When Ba0.85Ca0.15Ti0.9Hf0.1O3 (ceramic, rhombohedral-orthorhombic-tetragonal phase boundary, 298 K) is measured, the piezoelectric coefficient d33 is 540 pC/N.